Reported measurements

## Cu5FeS4 (bornite, metastable cubic form)
Measured results
unit cell: a = 10.94 Å